{"formula": "Mg1.5FeTi0.5O4 (Fd-3m, polycrystal, spinel, quenched from 900 C)", "source": "lab-measured", "Curie temperature [°C]": -90}
{"formula": "Fe0.863S (pyrrhotite, natural, from shocked suevite, 0.11 at.% Ni)", "source": "lab-measured", "Curie temperature [°C]": 325}
{"formula": "Co5Y (P6/mmm, CaCu5 type, approximate)", "source": "lab-measured", "Curie temperature [°C]": 650}
{"formula": "Pr0.3Tb0.7Fe1.6Mn0.3 (Fd-3m, polycrystal, MgCu2 type Laves, melt-spun ribbon, annealed at 500 C)", "source": "lab-measured", "Curie temperature [°C]": 328}
{"formula": "Co (Fm-3m, fcc, by extrapolation)", "source": "lab-measured", "Curie temperature [°C]": 1120}
{"formula": "Fe (electrolytic iron, graphical method tending slightly high)", "source": "lab-measured", "Curie temperature [°C]": 775}
{"formula": "Ni3Mn", "source": "lab-measured", "Curie temperature [°C]": 460}
{"formula": "Fe (melted in hydrogen atmosphere)", "source": "lab-measured", "Curie temperature [°C]": 774}